Experiment gives Ca5(PO4)3F (fluoroapatite) an elastic constant C11 of 150.5 GPa.
Experiment gives Pb (298 K) an elastic constant C11 of 49 GPa.
Experiment gives K (300 K) an elastic constant C11 of 3.7 GPa.
Experiment gives Ti (hcp) an elastic constant C11 of 162 GPa.
Experiments find that Ge (high purity, 500 K) has an elastic constant C11 of 126.1 GPa.
Experiment gives W (adiabatic, 300 K) an elastic constant C11 of 523.3 GPa.
Experiments find that SrTiO3 has an elastic constant C11 of 318 GPa.
Experiment gives Cu (80 K) an elastic constant C11 of 175.22 GPa.
Experiments find that Ge (Fd-3m, diamond, 500 K) has an elastic constant C11 of 126.1 GPa.
Experiments find that TlBr (100 K) has an elastic constant C11 of 42.8 GPa.
Experiment gives (ZrO2)0.8448(Y2O3)0.1552 (cubic, 293 K) an elastic constant C11 of 397.6 GPa.
Experiments find that Fe0.759Ga0.241 has an elastic constant C11 of 186 GPa.
Experiments find that MgO (293 K) has an elastic constant C11 of 286 GPa.
Experiment gives SnTe (cubic, 298 K) an elastic constant C11 of 112.5 GPa.
Experiments find that AgCl (Fm-3m, NaCl type, adiabatic, 300 K) has an elastic constant C11 of 59.85 GPa.
Experiments find that Ge (cubic) has an elastic constant C11 of 126 GPa.
Experiment gives NaI (293 K) an elastic constant C11 of 29.31 GPa.
Experiment gives Pd (80 K) an elastic constant C11 of 233.8 GPa.
Experiments find that Ti0.62V0.38 (Im-3m, bcc, 300 K) has an elastic constant C11 of 148.6 GPa.
Experiments find that U (α) has an elastic constant C11 of 214.8 GPa.
Experiment gives Te (293 K) an elastic constant C11 of 35.9 GPa.
Experiments find that NaBr (80 K) has an elastic constant C11 of 46.45 GPa.
Experiments find that Al (77 K) has an elastic constant C11 of 114.2 GPa.
Experiment gives Dy (300 K) an elastic constant C11 of 74.3 GPa.
Experiment gives In (tetragonal, adiabatic, 300 K) an elastic constant C11 of 44.4 GPa.
Experiments find that H2O (hexagonal ice, 257 K) has an elastic constant C11 of 13.85 GPa.
Experiment gives Ge (Fd-3m, diamond structure) an elastic constant C11 of 129.8 GPa.
Experiment gives C (graphite) an elastic constant C11 of 1109 GPa.
Experiment gives NaCl an elastic constant C11 of 49.44 GPa.
Experiments find that Si (Fd-3m, diamond) has an elastic constant C11 of 164.9 GPa.
Experiments find that K has an elastic constant C11 of 4.16 GPa.
Experiments find that GaAs has an elastic constant C11 of 121.1 GPa.